Experimental results

## Co(HPO3)(H2O)
Experimental results
unit cell: a = 8.984 Å, b = 7.918 Å, c = 10.139 Å

## CuSiF6(H2O)4
Experimental results
unit cell: a = 7.22 Å, b = 9.64 Å, c = 5.36 Å

## Ba8Si23Ge23 (Pm-3n, type I clathrate)
Experimental results
unit cell: a = 10.5 Å

## Sr2(BN2)F (orthorhombic)
Experimental results
unit cell: a = 9.891 Å, b = 3.904 Å, c = 10.193 Å

## Cu2CdSnTe4 (tetragonal)
Experimental results
unit cell: c = 12.253 Å